| composition | defect level below the conduction band [eV], measured |
|---|---|
| Si (phosphorus-doped, for oxygen-vacancy pair (A-center)) | 0.18 |